Measured properties

| composition | activation energy of diffusion [kJ/mol], experimental |
|---|---|
| Fe73Al27 (Im-3m, A2, for Cr) | 232 |
| Nb0.20Ti0.80 (polycrystal, for U, 1173 to 1673 K) | 216 |
| W (volume diffusion, for Th) | 502 |
| Fe (Fm-3m, γ, for Mn) | 277 |